Er2(SO4)3(H2O)8 (monoclinic) | lab-measured | density 3.19 g/cm³
CaMgSi2O6 (diopside, natural green gem, from specific gravity) | lab-measured | density 3.29 g/cm³
Ga (printed as specific gravity) | lab-measured | density 5.94 g/cm³
PuNbO4 (monoclinic) | lab-measured | density 8.29 g/cm³
Cu2O (cubic, given as specific gravity) | lab-measured | density 6 g/cm³
Al3Ni (Pnma, orthorhombic) | lab-measured | density 3.95 g/cm³
Cs2Hg6S7 | lab-measured | density 6.94 g/cm³
Ca2Mg14Al4(CO3)(OH)42(H2O)30 (wermlandite) | lab-measured | density 1.932 g/cm³